Reported measurements

According to lab measurements, Hf3AlN (ceramic, 298 K) has a heat capacity of 124 J/(mol K).
According to lab measurements, NaI (cubic, 323 K) has a heat capacity of 53.4 J/(mol K).